K2Cu2Sn2Se6
Band-gap energy: 1.04 eV

Pb0.8Sn0.2Te
Band-gap energy: 0.2 eV

lead tetrafluorostannate
Band-gap energy: 3.5 eV

Rb2Hg3Sn2S8
Band-gap energy: 2.4 eV